Reported measurements

Pb (from room-temperature elastic moduli, elastic, 298 K) | measured | Debye temperature 96 K
Na (from heat capacity at T near half the Debye temperature, calorimetric) | measured | Debye temperature 160 K
Au (low-temperature T^3 region, calorimetric) | measured | Debye temperature 162 K
Ca3Al2(SiO4)3 (grossular garnet, 1200 K) | measured | Debye temperature 780 K
Bi2Te3 (rhombohedral) | measured | Debye temperature 155 K
BN (P63/mmc, hexagonal (graphite-like), 300 K) | measured | Debye temperature 400 K
C (Fd-3m, diamond, from liquid-helium-range heat capacity, calorimetric) | measured | Debye temperature 2230 K
CoO (elastic, 298 K) | measured | Debye temperature 517 K
Ca (calorimetric) | measured | Debye temperature 239 K
Co (mostly from very low temperature heat capacity, calorimetric) | measured | Debye temperature 445 K
Tl (P63/mmc, hcp, low-temperature limit (0 K), calorimetric) | measured | Debye temperature 78.5 K
Mn2SiO4 (derived from measured elastic moduli at T, elastic, 700 K) | measured | Debye temperature 515 K